Laboratory data

composition, source, saturation moment per atom [μB]
"Fe60Pd20B20 (amorphous, total moment divided by Fe atoms, 4.2 K)", lab-measured, 1.42
"Co (film, fcc, 18 Å film, Cu/Co/Cu(001), 4 K)", lab-measured, 1.8
CuCr2Te4 (approximate value), lab-measured, 0.71
"FeCr2S4 (Fd-3m, spinel)", lab-measured, 0.227
Tb3Co11B4 (P6/mmm), lab-measured, 0.8644
"SrRuO3 (film, unbent film on mica, per Ru atom, 10 K)", lab-measured, 0.24
"PbFe12O19 (P63/mmc, magnetoplumbite, low temperature)", lab-measured, 0.613
"Ba3Ni2Fe24O41 (Z-type hexaferrite, 0 K)", lab-measured, 0.351